Values from experiment

Al (at 193 nm) | experimental | reflectance 93 %
NiAs2 (Pnnm, at 400 nm, rammelsbergite, R2, polished section) | experimental | reflectance 52 %
CaF2 (at 35000 nm, reststrahlen peak maximum, 298 K) | experimental | reflectance 92 %
PbBi2S4 (Pnma, at 580 nm, galenobismutite, R1, polished section) | experimental | reflectance 45 %
UO2 (at 546 nm, uraninite, natural mineral, may contain Th, Pb, rare earths) | experimental | reflectance 14 %
UO2 (Fm-3m, at 650 nm, uraninite, fluorite type, natural mineral, polished section) | experimental | reflectance 16 %
Al (at 1064 nm, polished surface) | experimental | reflectance 95 %
Pd4Sb3 (at 650 nm, ungavaite, R1, in air) | experimental | reflectance 60 %
Cu2FeSnS4 (at 546 nm, stannite, in air, in the basal plane) | experimental | reflectance 26 %
Te (at 650 nm) | experimental | reflectance 51 %
Fe (at 200 nm) | experimental | reflectance 26 %
NiSb (P63/mmc, at 370 nm, breithauptite, natural mineral, polished section, unpolarised, mean over grains) | experimental | reflectance 48 %
FeS2 (Pa-3, at 400 nm, pyrite, specimen b) | experimental | reflectance 38 %
InSb (at 688.8 nm) | experimental | reflectance 47 %
Fe3O4 (visible light) | experimental | reflectance 21 %
Si (at 495.9 nm) | experimental | reflectance 39 %
Cd (at 3060 nm, cast) | experimental | reflectance 93 %
Pt (at 650 nm) | experimental | reflectance 66 %
Cr (film, at 900 nm, freshly evaporated) | experimental | reflectance 61 %
Cu12As4S13 (I-43m, at 640 nm, tennantite) | experimental | reflectance 25 %
Mo (film, at 10600 nm, laser-deposited film on Ge, relative to Au mirror) | experimental | reflectance 91 %
Ge (bulk sample, wavelengths above 2 um) | experimental | reflectance 35 %
Cr (film, at 600 nm, freshly evaporated) | experimental | reflectance 62 %
FeCr2O4 (Fd-3m, chromite, red light) | experimental | reflectance 12 %